By experiment, one obtains for K2S2O6 (at 486 nm, in the basal plane) a refractive index of 1.4595.